Laboratory data

composition & method & formation enthalpy [kcal/mol] \\
\hline
MnCl2 (298 K) & experiment & -113 \\
MgCO3 (298 K) & experiment & -265 \\
Li3N (weighted mean of two determinations, 298.15 K) & experiment & -39.42 \\
PbSe (298 K) & experiment & -24.6 \\
Co(ClO4)2(H2O)6 (298.15 K) & experiment & -487.2 \\
CsF (298 K) & experiment & -130.3 \\
Nd2S3 (298 K) & experiment & -276 \\
TiO2 (I41/amd, anatase, 298 K) & experiment & -218.1 \\